Experimental results

composition & method & spin-orbit splitting of the valence band [eV] \\
\hline
ZnS (P63mc, wurtzite, low temperature) & experiment & 0.092 \\
InAs (low temperature) & experiment & 0.43 \\
GaP0.8As0.2 (polycrystal, 1e+17 carriers per cm³, 300 K) & experiment & 0.16 \\
GaP (1e+17 carriers per cm³, 300 K) & experiment & 0.09 \\
ZnS (300 K) & experiment & 0.07 \\
InSb (n-type) & experiment & 0.81 \\
RbCl (77 K) & experiment & 0.14 \\
KI (77 K) & experiment & 1.2 \\
AlSb (298 K) & experiment & 0.676 \\
CdGa2Se4 (300 K) & experiment & 0.41 \\
GaSb (F-43m, zincblende) & experiment & 0.8 \\
GaSb & experiment & 0.756 \\